In the laboratory, CaCO3 (calcite, along c, 673 K) shows a thermal conductivity of 2.1 W/(m K). According to lab measurements, Al2SiO4F2 (topaz, along a, 298 K) has a thermal conductivity of 22 W/(m K). According to lab measurements, Ho (hcp, 298 K) has a thermal conductivity of 16 W/(m K). In the laboratory, HfC (1107 K) shows a thermal conductivity of 20 W/(m K). In the laboratory, Nd (hexagonal) shows a thermal conductivity of 17 W/(m K). In the laboratory, U (373 K) shows a thermal conductivity of 27 W/(m K). In the laboratory, SiO2 (amorphous, 1000 K) shows a thermal conductivity of 2.6 W/(m K). According to lab measurements, Hg (polycrystal, rhombohedral, 200 K) has a thermal conductivity of 29 W/(m K).